Experimental results

Researchers measured Nd (dhcp) and found that its elastic constant C12 is 24.62 GPa.
When ZnS (P63mc, wurtzite, 298 K) is measured, the elastic constant C12 is 60.15 GPa.
When Ru (P63/mmc, hcp, 573 K) is measured, the elastic constant C12 is 188.2 GPa.
When Au is measured, the elastic constant C12 is 159 GPa.
Researchers measured Fe (300 K) and found that its elastic constant C12 is 135.44 GPa.
When SiO2 (α-quartz, isothermal, constant electric field, 298 K) is measured, the elastic constant C12 is 6.72 GPa.
Researchers measured Fe (derived from measured Young's and shear moduli) and found that its elastic constant C12 is 146 GPa.
Researchers measured SiO2 (quartz, adiabatic) and found that its elastic constant C12 is 7.3 GPa.
Researchers measured (NH4)2SO4 (orthorhombic, 293 K) and found that its elastic constant C12 is 16.51 GPa.
When Cd (hexagonal, 298 K) is measured, the elastic constant C12 is 38.9 GPa.
Researchers measured (ZrO2)0.8212(Y2O3)0.1788 (cubic, 973 K) and found that its elastic constant C12 is 94 GPa.
Researchers measured LiCsSO4 (Pcmn axis setting, 298 K) and found that its elastic constant C12 is 32.1 GPa.
When ZnS (cubic, 302 K) is measured, the elastic constant C12 is 59 GPa.
Researchers measured Ti (hexagonal, 623 K) and found that its elastic constant C12 is 97.3 GPa.
Researchers measured Sc (hexagonal, 298 K) and found that its elastic constant C12 is 39.7 GPa.
Researchers measured Li2SO4 (fcc, 920 K) and found that its elastic constant C12 is 18 GPa.
Researchers measured ZnS (hexagonal, 298 K) and found that its elastic constant C12 is 58 GPa.
Researchers measured Nb (298 K) and found that its elastic constant C12 is 132 GPa.
When Al (200 K) is measured, the elastic constant C12 is 61.3 GPa.
Researchers measured Mg (P63/mmc, hcp, 298 K) and found that its elastic constant C12 is 25 GPa.
Researchers measured NaBr (80 K) and found that its elastic constant C12 is 9.88 GPa.
Researchers measured SiO2 (stishovite, 298 K) and found that its elastic constant C12 is 211 GPa.
Researchers measured U (orthorhombic, 298 K) and found that its elastic constant C12 is 46.5 GPa.
When CuCl (F-43m, sphalerite) is measured, the elastic constant C12 is 36.3 GPa.
Researchers measured LiNbO3 and found that its elastic constant C12 is 53 GPa.
Researchers measured NH4H2PO4 (tetragonal, 293 K) and found that its elastic constant C12 is 4 GPa.
Researchers measured Cu (adiabatic, 298 K) and found that its elastic constant C12 is 121 GPa.
Researchers measured Y3Fe5O12 (garnet, 300 K) and found that its elastic constant C12 is 107.7 GPa.
Researchers measured ZnS (F-43m, zincblende, 300 K) and found that its elastic constant C12 is 65.3 GPa.
Researchers measured MnO (Fm-3m, manganosite, 298 K) and found that its elastic constant C12 is 116 GPa.
When Fe (adiabatic, 298 K) is measured, the elastic constant C12 is 132 GPa.
When Al2O3 (R-3c, α (sapphire)) is measured, the elastic constant C12 is 159 GPa.